Measured properties

CdS by measurement -> transverse speed of sound 1.76 km/s
CdTe (polarised along [1-10], along [110], 293 K) by measurement -> transverse speed of sound 1.2 km/s
CaMgSi2O6 (diopside, displacement along [001], along [110]) by measurement -> transverse speed of sound 4.35 km/s
AgCl (along [100], 293 K) by measurement -> transverse speed of sound 1.06 km/s
SiO2 (quartz, displacement in (0001) plane, along c) by measurement -> transverse speed of sound 4.687 km/s
Na0.84Ca0.16Al1.16Si2.84O8 (plagioclase, displacement along [100], along [011]) by measurement -> transverse speed of sound 3.36 km/s
ZnSe (along [111], 300 K) by measurement -> transverse speed of sound 2.19 km/s
Sr(NO3)2 (Hill average of single-crystal elastic constants, 293 K) by measurement -> transverse speed of sound 1.959 km/s
Cu2GeSe3 (298 K) by measurement -> transverse speed of sound 2.41 km/s
Al0.1CrFeCoNi (polycrystal, fcc, as-cast) by measurement -> transverse speed of sound 3.176 km/s
Li2GeO3 (along a) by measurement -> transverse speed of sound 3.72 km/s
H2O (hexagonal ice, Hill average of measured single-crystal constants, 257 K) by measurement -> transverse speed of sound 1.993 km/s
Mg0.85Fe0.15SiO3 (orthopyroxene, displacement along [010], along [100]) by measurement -> transverse speed of sound 4.847 km/s
Fe (polycrystal, 293 K) by measurement -> transverse speed of sound 3.23 km/s
Fe (bcc, 298 K) by measurement -> transverse speed of sound 3.25 km/s
H2O (polycrystal, ice, natural ice sheet, field measurement, 241.95 K) by measurement -> transverse speed of sound 1.94 km/s